Measured properties

Sn (β) | experimental | heat of fusion 7.029 kJ/mol